{"formula": "KBrO3 (298 K)", "source": "measured", "standard entropy [J/(mol K)]": 149.1}
{"formula": "Mn3O4 (298 K)", "source": "measured", "standard entropy [J/(mol K)]": 154.91}
{"formula": "GaCl3 (298 K)", "source": "measured", "standard entropy [J/(mol K)]": 142}
{"formula": "BaCO3 (witherite, 298 K)", "source": "measured", "standard entropy [J/(mol K)]": 112.1}
{"formula": "MgSO4(H2O)6 (298 K)", "source": "measured", "standard entropy [J/(mol K)]": 352}
{"formula": "MnO2 (pyrolusite, 298 K)", "source": "measured", "standard entropy [J/(mol K)]": 53.1}
{"formula": "MnCO3", "source": "measured", "standard entropy [J/(mol K)]": 98.03}
{"formula": "TlI (orthorhombic, 298 K)", "source": "measured", "standard entropy [J/(mol K)]": 128}